Reported measurements

[experimental] Cu (heat of atomization at 25 C, 298 K): cohesive energy = 339 kJ/mol